Q: What heat of fusion has been measured for Pb?
A: 5.104 kJ/mol.

Q: What heat of fusion has been measured for K?
A: 2.385 kJ/mol.

Q: What heat of fusion has been measured for Pd (fcc)?
A: 16.74 kJ/mol.

Task: give the experimental result for P4O6.
Answer: heat of fusion 14.06 kJ/mol

Task: give the experimental result for Zn.
Answer: heat of fusion 6.674 kJ/mol

Q: What heat of fusion has been measured for Cd?
A: 6.113 kJ/mol.

Q: What heat of fusion has been measured for La?
A: 6.2 kJ/mol.

Task: give the experimental result for CO2 (solid).
Answer: heat of fusion 8.3 kJ/mol

Task: give the experimental result for Cs.
Answer: heat of fusion 2.092 kJ/mol

Task: give the experimental result for Al2O3 (R-3c, corundum).
Answer: heat of fusion 111.4 kJ/mol

Q: What heat of fusion has been measured for TiO2?
A: 68 kJ/mol.

Q: What heat of fusion has been measured for Ag2S?
A: 7.78 kJ/mol.

Q: What heat of fusion has been measured for KBO2?
A: 31.8 kJ/mol.

Q: What heat of fusion has been measured for Co?
A: 15.4 kJ/mol.

Q: What heat of fusion has been measured for Si?
A: 50.65 kJ/mol.

Q: What heat of fusion has been measured for RbBr?
A: 23.3 kJ/mol.

Q: What heat of fusion has been measured for Se?
A: 6.23 kJ/mol.

Task: give the experimental result for SnCl2.
Answer: heat of fusion 12.8 kJ/mol

Task: give the experimental result for In (distorted fcc).
Answer: heat of fusion 3.26 kJ/mol

Task: give the experimental result for Cu2O.
Answer: heat of fusion 64.27 kJ/mol

Task: give the experimental result for Sn (I41/amd, β (white tin)).
Answer: heat of fusion 7.08 kJ/mol

Q: What heat of fusion has been measured for NaNO3?
A: 16 kJ/mol.

Q: What heat of fusion has been measured for Zn?
A: 7.323 kJ/mol.

Task: give the experimental result for Ne (solid).
Answer: heat of fusion 0.322 kJ/mol

Task: give the experimental result for KOH.
Answer: heat of fusion 9.372 kJ/mol

Task: give the experimental result for Cu.
Answer: heat of fusion 13.03 kJ/mol

Q: What heat of fusion has been measured for Au (Fm-3m, A1)?
A: 12.4 kJ/mol.

Q: What heat of fusion has been measured for H3PO4?
A: 12.84 kJ/mol.

Task: give the experimental result for CoSi2.
Answer: heat of fusion 100.2 kJ/mol

Task: give the experimental result for OsF6.
Answer: heat of fusion 6.69 kJ/mol

Q: What heat of fusion has been measured for KCl?
A: 26.53 kJ/mol.

Task: give the experimental result for Ga.
Answer: heat of fusion 5.58 kJ/mol